Measured properties

compound & method & density [g/cm³] \\
\hline
Na2GeSe3 (monoclinic, second modification, directly measured) & experiment & 3.76 \\
Cr2AlC (211 MAX phase) & experiment & 5.24 \\
Mg (P63/mmc, hcp, approximate, solid near melting point, 923 K) & experiment & 1.65 \\
MnSiF6(H2O)6 (hexagonal) & experiment & 1.903 \\
Zr2InN (hexagonal, X-ray density) & experiment & 7.53 \\
Ho2SiO4Se (orthorhombic, calculated from lattice parameters) & experiment & 7.399 \\
Sr (printed as specific gravity) & experiment & 2.5 \\
PbO (red, 298 K) & experiment & 9.36 \\